Reported measurements

Measurements on YPd3 (Pm-3m, AuCu3 I type (L1_2)) yield a unit cell of a = 4.07 Å.

Measurements on SrGa2Si2O8 (paracelsian type) yield a unit cell of a = 9 Å, b = 9.48 Å, c = 8.4 Å.

By experiment, one obtains for Tl2Ba2CuO6 (ceramic, 2021, orthorhombic, non-superconducting sample, superlattice ignored, 298 K) a unit cell of a = 5.45 Å, b = 5.49 Å, c = 23.17 Å.

By experiment, one obtains for Ba10(PO4)6F2 (P63/m, apatite) a unit cell of a = 10.15 Å, c = 7.73 Å.

Measurements on Ag2CO3 (monoclinic) yield a unit cell of a = 4.85 Å, b = 9.54 Å, c = 3.25 Å.

Measurements on Cr (293 K) yield a unit cell of a = 2.88 Å.

Measurements on PrBrH0.94 (R-3m, ZrCl type) yield a unit cell of a = 4.03 Å, c = 29.35 Å.

By experiment, one obtains for Cu2CdSiS4 (low-temperature, orthorhombic) a unit cell of a = 7.6 Å.